Laboratory data

In the laboratory, SiO2 (amorphous, fused silica, Corning code 7940 glass, 273 to 573 K) shows a linear thermal expansion coefficient of 0.56 10⁻⁶/K. In the laboratory, CaF2 (Fm-3m, fluorite) shows a linear thermal expansion coefficient of 18.3 10⁻⁶/K.